Al69Zr25Fe6 (Pm-3m, L1_2, 298 K) | experimental | Young's modulus 166 GPa
SiO2 (amorphous, quartz glass fibre) | experimental | Young's modulus 74 GPa
Fe (polycrystal, tube 2, 291 K) | experimental | Young's modulus 208.39 GPa
SiC (polycrystal, 3C) | experimental | Young's modulus 410 GPa
Al2O3 (ceramic, 99.5% purity, 300 K) | experimental | Young's modulus 370 GPa
LiNbO3 | experimental | Young's modulus 170 GPa
TiC (1503 K) | experimental | Young's modulus 400 GPa
Be (hcp, from single-crystal elastic constants, in the basal plane) | experimental | Young's modulus 289.3 GPa